When AlSr2Ca3Cu4O11 is measured, the unit cell is a = 3.839 Å, c = 17.72 Å.